- CeCr3S6 (orthorhombic): unit cell (experimental) a = 13.08 Å, b = 11.23 Å, c = 10.68 Å
- ZnSe (F-43m, zincblende, 298 K): unit cell (experimental) a = 5.653 Å
- BaTm0.5Nb0.5O3 (tetragonal perovskite, cell of 8 formula units): unit cell (experimental) c = 8.408 Å
- Au0.809Hg0.191 (Fm-3m, fcc (A1), solid solution limit): unit cell (experimental) a = 4.126 Å
- LiTiSe2 (P-3m1, powder, 1T, nominal Li content): unit cell (experimental) a = 3.64 Å, c = 6.45 Å
- Bi2O3 (I23, γ): unit cell (experimental) a = 10.25 Å
- K8P8O24(Te(OH)6)(H2O)2: unit cell (experimental) a = 11.315 Å, b = 10.67 Å, c = 7.547 Å
- Nd7O6(BO3)(PO4)2 (monoclinic): unit cell (experimental) b = 17.513 Å
- ZnS (P63mc, 4H): unit cell (experimental) a = 3.806 Å, c = 12.44 Å
- Pb11Sb13S32 (disulfodadsonite): unit cell (experimental) b = 17.417 Å
- FeN (F-43m, zincblende): unit cell (experimental) a = 4.307 Å
- FeRh (Pm-3m, B2, 295 K): unit cell (experimental) a = 2.986 Å
- Mo4Ru2Te8: unit cell (experimental) a = 10.28 Å, c = 11.35 Å
- Y6MnGe2S14 (hexagonal): unit cell (experimental) c = 5.75 Å
- Ag1.55Cu0.45S (II, cubic, 389 K): unit cell (experimental) a = 4.825 Å
- Pb2SnO4 (powder): unit cell (experimental) a = 8.74 Å, c = 6.3 Å